{"formula": "MgO (Fm-3m, rock-salt, approximate, 298 K)", "source": "experimental", "Young's modulus [GPa]": 300}
{"formula": "AuSn2 (Pbca, orthorhombic)", "source": "experimental", "Young's modulus [GPa]": 103}